Reported measurements

| compound | cohesive energy [kJ/mol], lab-measured |
|---|---|
| Re (enthalpy of atomization at 298 K, 298 K) | 791 |
| Ag2O (enthalpy of atomisation at 298 K, 298 K) | 849.32 |
| S (atomisation enthalpy at 298 K, 298 K) | 278.8 |
| Ru (atomisation enthalpy) | 643 |